Laboratory data

In the laboratory, Mo2C (hexagonal close-packed) shows a density of 9.2 g/cm³.
According to lab measurements, Sm3O4Br (orthorhombic) has a density of 6.64 g/cm³.
According to lab measurements, NaCa2Al5Si5O20(H2O)6 (thomsonite) has a density of 2.37 g/cm³.
According to lab measurements, Al3(PO4)(SO4)2(OH)2(H2O)14 (rossiantonite, triclinic, calculated from X-ray cell) has a density of 1.958 g/cm³.